Reported measurements

When MnSe (fcc Mn sublattice) is measured, the magnetic order is antiferromagnetic.

When HoCu2Ge2 is measured, the magnetic order is antiferromagnetic.

When MnS (fcc magnetic ion lattice) is measured, the magnetic order is antiferromagnetic.

Researchers measured Fe3Al2(SiO4)3 (almandine garnet) and found that its magnetic order is antiferromagnetic.

When FeOOH (goethite (α), also weakly ferromagnetic) is measured, the magnetic order is antiferromagnetic.

Researchers measured Er (hexagonal, lowest-temperature phase) and found that its magnetic order is ferromagnetic.

When Co0.3333TiS2 is measured, the magnetic order is ferromagnetic.

When Gd2CoMnO6 (perovskite) is measured, the magnetic order is ferrimagnetic.